| formula | refractive index, lab-measured |
|---|---|
| Cr (at 633 nm) | 3.2 |
| SrTiO3 (cubic) | 2.3 |
| In(OH)3 (Pn-3m, at 589 nm) | 1.7 |
| ZnSe (at 633 nm, cubic -43m) | 2.6 |
| Ca3Al2(SiO4)3 (Ia-3d, at 589 nm, grossularite garnet, natural gem, massive green) | 1.7 |
| CaCO3 (P63/mmc, at 589 nm, vaterite, synthetic, in the basal plane) | 1.6 |
| KAl2(AlSi3O10)(OH)2 (at 589 nm, muscovite, natural, 1.37% Fe2O3, least principal value) | 1.6 |
| Fe5(OH)2(PO4)4(H2O)2 (at 589 nm, least principal value) | 1.8 |
| PbCl2 (film, visible) | 2.2 |
| Al2O3 (R-3c, at 535 nm, corundum, along c, 298 K) | 1.8 |
| FeSO4(H2O)4 (at 589 nm, greatest principal value) | 1.5 |
| Al2F2SiO4 (at 589 nm, greatest principal value) | 1.6 |